Measurements on Zr (298 K) yield a shear modulus of 34 GPa.
By experiment, one obtains for Ca3TaGa3Si2O14 (langasite type, along a, 290 K) a shear modulus of 42 GPa.
By experiment, one obtains for Sc (P63/mmc, hcp) a shear modulus of 31 GPa.
By experiment, one obtains for MgO(Al2O3)3.5 (spinel, 298 K) a shear modulus of 115 GPa.
Measurements on TiO2 (rutile, isotropic polycrystalline average) yield a shear modulus of 108 GPa.
Measurements on Ni yield a shear modulus of 80 GPa.
By experiment, one obtains for Cu (typical textbook value) a shear modulus of 44 GPa.
By experiment, one obtains for Mg3Al2Si3O12 (pyrope, garnet, 298 K) a shear modulus of 92 GPa.
By experiment, one obtains for Cd (polycrystal) a shear modulus of 22 GPa.
Measurements on Si yield a shear modulus of 66 GPa.
Measurements on C (Fd-3m, film, diamond, nanocrystalline film, 3-20 nm grains) yield a shear modulus of 384 GPa.
By experiment, one obtains for NiTi (parent (austenite) phase) a shear modulus of 27 GPa.
Measurements on Al (220 K) yield a shear modulus of 27 GPa.
Measurements on KAl3Si3O10(OH)2 (muscovite, isotropic mean value for mineral) yield a shear modulus of 32 GPa.
Measurements on Tl (isotropic aggregate, extrapolated to 0 K, averaged literature data, 0 K) yield a shear modulus of 3.6 GPa.
Measurements on Cu (commercial purity) yield a shear modulus of 44 GPa.
By experiment, one obtains for Co2SiO4 (olivine, isotropic average, 298 K) a shear modulus of 62 GPa.
Measurements on Ca3Al2Si3O12 (Ia-3d, grossular, garnet, 99 mol% grossular, 298 K) yield a shear modulus of 109 GPa.
Measurements on Be (P63/mmc, α (A3), 298 K) yield a shear modulus of 156 GPa.
By experiment, one obtains for Ti (polycrystal, 99.0% Ti commercial purity, annealed bar) a shear modulus of 45 GPa.
Measurements on Ni79P21 (amorphous, 523 K) yield a shear modulus of 37 GPa.
By experiment, one obtains for Sn (polycrystal, annealed, commercial purity) a shear modulus of 17 GPa.
By experiment, one obtains for LaPO4 (P21/c, monazite) a shear modulus of 53 GPa.
By experiment, one obtains for SiC (ceramic, dense polycrystalline, approximate value) a shear modulus of 190 GPa.